Measured properties

[measured] SiC (for C): activation energy of diffusion = 7.41 eV
[measured] PbO (yellow, for O, 773 to 923 K): activation energy of diffusion = 0.97 eV
[measured] KN3 (extrinsic, cation vacancy mechanism, for K, along c, 358 to 527 K): activation energy of diffusion = 0.8 eV
[measured] NaCl (intrinsic, high-temperature range, for Na): activation energy of diffusion = 1.81 eV
[measured] AgBr (for Cd, 573 to 678 K): activation energy of diffusion = 1.45 eV
[measured] Al (for Fe): activation energy of diffusion = 2.68 eV
[measured] CaO (in the interior, not near surface, for Ca, 1273 to 1673 K): activation energy of diffusion = 1.47 eV
[measured] Si0.5Ge0.5 (film, relaxed, for As, 1023 to 1293 K): activation energy of diffusion = 3.47 eV
[measured] Ni (low-temperature regime, from jump frequencies in dilute Ni alloys, for D, 125 to 160 K): activation energy of diffusion = 0.395 eV
[measured] ZnSe (for Cu, 673 to 1073 K): activation energy of diffusion = 0.66 eV
[measured] Bi2O3 (powder, in air, for Bi, 873 to 973 K): activation energy of diffusion = 0.9 eV
[measured] Th (for N): activation energy of diffusion = 0.9757 eV
[measured] Ge (diamond, for Ge): activation energy of diffusion = 3 eV
[measured] Fe (Im-3m, α, for H, 573 to 1173 K): activation energy of diffusion = 0.083 eV
[measured] ZnS (zinc pressure 1 atm, for Zn, 1303 to 1348 K): activation energy of diffusion = 6.5 eV
[measured] CsCl (β, for Cs, 553 to 733 K): activation energy of diffusion = 1.53 eV
[measured] Nb (Im-3m, bcc, alpha phase, D/Nb = 0.025, for D, 250 to 550 K): activation energy of diffusion = 0.135 eV
[measured] Si0.95Ge0.05 (for Si, 1153 to 1523 K): activation energy of diffusion = 4.82 eV
[measured] Si (for Se, 1073 to 1523 K): activation energy of diffusion = 2.48 eV
[measured] Si (intrinsic, isoconcentration diffusion, for As): activation energy of diffusion = 4.2 eV
[measured] AgCl (for Mn): activation energy of diffusion = 1.19 eV
[measured] Au (self-diffusion, for Au): activation energy of diffusion = 1.81 eV
[measured] Fe (bcc, for Fe): activation energy of diffusion = 2.5578 eV
[measured] Si (amorphous, film, a-Si:H, 12 at.% H, p-type, 1e-3 B2H6/SiH4 in gas, corrected to 1000 A diffusion distance, for H): activation energy of diffusion = 1.4 eV
[measured] GaAs (interstitial diffusion, for Li): activation energy of diffusion = 1 eV
[measured] Na (local Arrhenius slope at the melting point, for Na): activation energy of diffusion = 0.45 eV
[measured] Mg (self-diffusion, approximate, for Mg): activation energy of diffusion = 1.4 eV
[measured] Cd (for Cd, in the basal plane): activation energy of diffusion = 0.82826 eV
[measured] NaAl11O17 (β-alumina, non-stoichiometric, Na-rich (Na1+xAl11O17+x/2, x = 0.20 to 0.30), for Na, in the basal plane): activation energy of diffusion = 0.165 eV
[measured] GaAs (for P, 1073 to 1423 K): activation energy of diffusion = 2.9 eV
[measured] Cr (Im-3m, bcc, lattice self-diffusion, for Cr): activation energy of diffusion = 4.51 eV
[measured] Si (amorphous, film, B-implanted, 1.5e20 B/cm3, for H, 653 to 913 K): activation energy of diffusion = 1.58 eV